Reported measurements

## Fe (high purity, 0.05% impurity)
Measured results
resistivity: 10 μΩ cm

## Al (soft (annealed), 293 K)
Measured results
resistivity: 2.8 μΩ cm

## Os (polycrystal, cph, ideal resistivity, residual subtracted, 273 K)
Measured results
resistivity: 8.3 μΩ cm

## Th (ideal, residual resistivity subtracted, 273 K)
Measured results
resistivity: 13 μΩ cm